Measured properties

Cu2Cl(OH)3 (at 589 nm, paratacamite, mean refractive index) | measured | refractive index 1.85
CaHPO4(H2O)2 (at 589 nm, monoclinic, greatest principal value) | measured | refractive index 1.549
BaF2 (298 K) | measured | refractive index 1.5
Al2O3 (R-3c, sapphire, approximate) | measured | refractive index 1.8